formula	magnetic order (lab-measured)
Yb2Fe14B (noncollinear fan structure)	ferrimagnetic
FeTe (β, defective Cu2Sb type, with excess Fe, Fe1+yTe)	antiferromagnetic
U3Cu3Sn4 (I-43d, Y3Au3Sb4 type)	antiferromagnetic
Co2TiSn	ferromagnetic
(Cr0.925Mn0.075)2GeC (weak itinerant ferromagnet)	ferromagnetic
BaFe2O4 (tentative assignment)	antiferromagnetic
La2CuO4 (slightly oxygen deficient, under 1% vacancies)	antiferromagnetic
GdIr2 (Fd-3m, MgCu2 type)	ferromagnetic